Values from experiment

## Ca (β)
Measured results
heat of fusion: 9.33 kJ/mol

## Mn (enthalpy term of linear free energy of melting)
Measured results
heat of fusion: 12.13 kJ/mol